Measured properties

When V2O5 (298 K) is measured, the formation enthalpy is -1560 kJ/mol. Researchers measured MgBr2 (P-3m1, C6, trigonal, 298 K) and found that its formation enthalpy is -517 kJ/mol. When AgNO3 is measured, the formation enthalpy is -129 kJ/mol. When NiS (millerite, 298.15 K) is measured, the formation enthalpy is -91 kJ/mol. When RbMoF6 is measured, the formation enthalpy is -2080 kJ/mol. When CuCr2O4 (tetragonal, 298 K) is measured, the formation enthalpy is -1290 kJ/mol. When CaCO3 (R-3c, calcite, 298 K) is measured, the formation enthalpy is -1210 kJ/mol. When ThC2 (298 K) is measured, the formation enthalpy is -117 kJ/mol.